Measured properties

Tm (low-temperature limit (0 K)) by measurement -> Debye temperature 200 K